| Material | Band gap (eV) |
|---|---|
| Tl3VS4 | 1.8 |
| TlInS2 | 2.2 |